In the laboratory, BN (hexagonal) shows a bulk modulus of 36.5 GPa.

According to lab measurements, Ce (adiabatic, 293 K) has a bulk modulus of 21 GPa.

In the laboratory, Ca (298 K) shows a bulk modulus of 17.5 GPa.

According to lab measurements, Al (adiabatic, 83 K) has a bulk modulus of 79.713 GPa.